Measured properties

Researchers measured SiO2 (alpha cristobalite, 298 K) and found that its formation enthalpy is -908 kJ/mol. Researchers measured P (red, V, relative to white phosphorus, 298 K) and found that its formation enthalpy is -17 kJ/mol.